Measurements on Mg3N2 yield a formation enthalpy of -482 kJ/mol.

Measurements on KCuCl3 (298.15 K) yield a formation enthalpy of -667 kJ/mol.

By experiment, one obtains for Na2O2 (298 K) a formation enthalpy of -504.6 kJ/mol.

Measurements on NaAlSiO4 (nepheline, 298 K) yield a formation enthalpy of -2095.1 kJ/mol.

By experiment, one obtains for TlIO3 a formation enthalpy of -267.36 kJ/mol.

Measurements on ZnFe2O4 (franklinite, 298 K) yield a formation enthalpy of -1171.9 kJ/mol.

By experiment, one obtains for SrH2 (Pnma, α, PbCl2 type, 298 K) a formation enthalpy of -177 kJ/mol.

Measurements on CaH2 yield a formation enthalpy of -183 kJ/mol.

Measurements on MnO yield a formation enthalpy of -383 kJ/mol.

By experiment, one obtains for CaMoO4 (298 K) a formation enthalpy of -1544.6 kJ/mol.

By experiment, one obtains for PbMoO4 (I41/a, wulfenite, 298 K) a formation enthalpy of -1052.3 kJ/mol.

By experiment, one obtains for CsCl (298 K) a formation enthalpy of -433 kJ/mol.

Measurements on C (Fd-3m, diamond, 298 K) yield a formation enthalpy of 1.85 kJ/mol.

By experiment, one obtains for BeF2 (amorphous) a formation enthalpy of -1022 kJ/mol.

Measurements on Ti0.998O0.002 (α, 298 K) yield a formation enthalpy of -1.16 kJ/mol.

Measurements on SnS2 (berndtite, 298 K) yield a formation enthalpy of -149.8 kJ/mol.

Measurements on CaSeO3(H2O) (product assumed to be monohydrate, incomplete reaction not corrected, 298.15 K) yield a formation enthalpy of -1324.8 kJ/mol.

Measurements on NH4HS (298 K) yield a formation enthalpy of -156.9 kJ/mol.

By experiment, one obtains for Ca2Al2Si3O10(OH)2 (prehnite, derived from phase equilibrium experiments, 298 K) a formation enthalpy of -6196.6 kJ/mol.

Measurements on BaF2 (298 K) yield a formation enthalpy of -1201 kJ/mol.

Measurements on Cr2O3 yield a formation enthalpy of -1129.2 kJ/mol.

Measurements on Fe3O4 (298 K) yield a formation enthalpy of -1116 kJ/mol.

By experiment, one obtains for CdBr2 (R-3m, C19, 298.15 K) a formation enthalpy of -316.2 kJ/mol.

Measurements on CaUO4 (298 K) yield a formation enthalpy of -1998.3 kJ/mol.